Measurements on KCl (mean over range printed as 0-79 C) yield a volume thermal expansion coefficient of 101 10⁻⁶/K.